Q: What unit cell has been measured for MoSi2 (I4/mmm, MoSi2 type (C11b))?
A: a = 3.21 Å, c = 7.88 Å.

Q: What unit cell has been measured for BaTiO3 (polycrystal, tetragonal)?
A: a = 3.994 Å, c = 4.022 Å.

Task: give the experimental result for TiBe (hexagonal).
Answer: unit cell a = 3.203 Å, c = 3.693 Å

Q: What unit cell has been measured for PaOS (tetragonal)?
A: a = 3.83 Å, c = 6.7 Å.

Q: What unit cell has been measured for RbH (Fm-3m, rock salt)?
A: a = 6.037 Å.

Q: What unit cell has been measured for Li0.5Mn0.1Al2.4O4 (spinel)?
A: a = 7.948 Å.

Task: give the experimental result for LuCo5.4Ga6.6 (I4/mmm, ThMn12 type).
Answer: unit cell a = 8.419 Å, c = 5.071 Å

Q: What unit cell has been measured for Fe1.34Ti1.66O5 (pseudobrookite)?
A: a = 9.8 Å, b = 10.011 Å, c = 3.741 Å.

Q: What unit cell has been measured for Fe36Cr12Mo10 (chi, bcc)?
A: a = 8.92 Å.

Task: give the experimental result for CuPd (Pm-3m, B2 (CsCl type)).
Answer: unit cell a = 2.989 Å

Q: What unit cell has been measured for FeSe (P63/mmc, NiAs type)?
A: a = 3.64 Å, c = 5.96 Å.

Task: give the experimental result for GaAs (As-rich crystal, 300 K).
Answer: unit cell a = 5.653 Å

Q: What unit cell has been measured for Al2TiO5 (orthorhombic)?
A: b = 9.63 Å, c = 3.6 Å.

Task: give the experimental result for Ti9Ni2Ru18B8 (P4/mbm, 298 K).
Answer: unit cell a = 17.54 Å, c = 2.97 Å

Q: What unit cell has been measured for K0.3Na1.7Al4(Si3Al)2O20(OH)4 (paragonite)?
A: a = 5.134 Å, b = 8.907 Å, c = 19.376 Å.

Task: give the experimental result for Pb(Zn0.0667Nb0.1333Zr0.4Ti0.4)O3 (ceramic, tetragonal perovskite, undoped, coexisting with rhombohedral phase).
Answer: unit cell a = 3.987 Å, c = 4.016 Å